Reported measurements

Measurements on Zn1.8Ti0.133Zr0.667Fe0.4O4 (β) yield a static permittivity of 31.
By experiment, one obtains for Ba0.777Pb0.090Ca0.133TiO3 (ceramic, tetragonal perovskite, poled, clamped (constant strain), along poling axis) a static permittivity of 395.
By experiment, one obtains for HfO2 (film, approximate) a static permittivity of 20.
By experiment, one obtains for CaF2 (Fm-3m, fluorite, radio frequencies, natural mineral) a static permittivity of 6.8.
By experiment, one obtains for NaCl (300 K) a static permittivity of 5.9.
Measurements on SrCl2 (at 3.75 MHz) yield a static permittivity of 9.2.
By experiment, one obtains for Ba3ZnTa2O9 (ceramic, perovskite, hexagonal cell, at 12 GHz, sintered 1350 C, 2 h) a static permittivity of 30.
Measurements on Se (crystalline, at 20 GHz, 298 K) yield a static permittivity of 7.5.
By experiment, one obtains for NaH3(SeO3)2 (eps11, approximate, at 200 kHz, 273 K) a static permittivity of 75.
By experiment, one obtains for LaAlO3 (perovskite, approximate) a static permittivity of 24.
By experiment, one obtains for Si (low audio frequency, 298 K) a static permittivity of 12.
Measurements on Ba8Nb4Ti3O24 (ceramic, at 5.6 GHz) yield a static permittivity of 45.
Measurements on Pb0.5Ca0.5Na0.25Nb0.75O3 (ceramic, at 3.7 GHz) yield a static permittivity of 79.
By experiment, one obtains for LiNbO3 (clamped, constant strain, along c) a static permittivity of 24.
By experiment, one obtains for Ba3ZnTa2O9 (ceramic, perovskite, microwave, sintered 1650 C, 2 h) a static permittivity of 30.
Measurements on SmTaTi0.8Zr0.2O6 (ceramic, microwave frequency) yield a static permittivity of 32.